Values from experiment

| compound | cohesive energy [eV per atom], experimental |
|---|---|
| I (at 298.15 K or the melting point, whichever is lower) | 1.11 |
| Ta (sublimation energy) | 8.1 |